Values from experiment

[experimental] Mg2TiO4 (298 K): standard entropy = 115 J/(mol K)
[experimental] UO2(NO3)2(H2O)6 (298 K): standard entropy = 506 J/(mol K)
[experimental] CoP (298 K): standard entropy = 43.9 J/(mol K)
[experimental] PbO (yellow form, 298.15 K): standard entropy = 69.4 J/(mol K)
[experimental] CdSO4 (rhomb, 298 K): standard entropy = 123.1 J/(mol K)
[experimental] Ca(OH)2 (298.15 K): standard entropy = 83.387 J/(mol K)
[experimental] KAl3Si3O10(OH)2 (muscovite, disordered, 298.15 K): standard entropy = 306.4 J/(mol K)
[experimental] (NH4)2SnCl6 (cubic): standard entropy = 431 J/(mol K)
[experimental] CaCO3 (calcite, 298.15 K): standard entropy = 92.68 J/(mol K)
[experimental] NaCl (Fm-3m, rock salt (B1), 298 K): standard entropy = 72.36 J/(mol K)
[experimental] NH4H2PO4 (298 K): standard entropy = 151.96 J/(mol K)
[experimental] I2 (298 K): standard entropy = 117 J/(mol K)
[experimental] NaAlSi3O8 (albite, 298 K): standard entropy = 208.2 J/(mol K)
[experimental] ZnMoO4: standard entropy = 133.72 J/(mol K)
[experimental] Sb2O3 (cubic, 298 K): standard entropy = 132.7 J/(mol K)
[experimental] TiN (298 K): standard entropy = 30.11 J/(mol K)
[experimental] CaSiO3 (298 K): standard entropy = 82 J/(mol K)
[experimental] Bi2O3 (298.15 K): standard entropy = 148.5 J/(mol K)
[experimental] MgTi2O5 (298 K): standard entropy = 127.3 J/(mol K)
[experimental] CeS (298 K): standard entropy = 78.2 J/(mol K)
[experimental] CaF2 (298 K): standard entropy = 68.57 J/(mol K)
[experimental] Tb (298 K): standard entropy = 73.62 J/(mol K)
[experimental] Cd3(SO4)3(H2O)8 (298 K): standard entropy = 689.2 J/(mol K)
[experimental] Ni3Al (cubic, 298 K): standard entropy = 113.8 J/(mol K)
[experimental] PH4I (P4/nmm, tetragonal, 298.15 K): standard entropy = 123 J/(mol K)
[experimental] Na2WO4: standard entropy = 160.25 J/(mol K)
[experimental] BaMoO4: standard entropy = 138.07 J/(mol K)
[experimental] ZnF2 (tetragonal, 298 K): standard entropy = 73.7 J/(mol K)
[experimental] UO2 (Fm-3m, uraninite, 298 K): standard entropy = 77 J/(mol K)
[experimental] MnCO3: standard entropy = 106 J/(mol K)
[experimental] SiO2 (C2/c, coesite, assessed for consistency with phase equilibria, 298 K): standard entropy = 39.42 J/(mol K)
[experimental] FeCO3 (298.15 K): standard entropy = 92.88 J/(mol K)